The band gap of Sn3Sb2 is 0 eV, as it is metallic. GaAs0.25Sb0.75 is known to have a band gap of 0.68 eV.